K2Sn2S5 (E_g = 2.36 eV) is a semiconductor.

The forbidden gap of Ni3Sn4 is 0 eV, as it is metallic.

GeSnS3 has a forbidden gap of 2.23 eV.

For Tl2SnS3, the forbidden gap is 1.44 eV.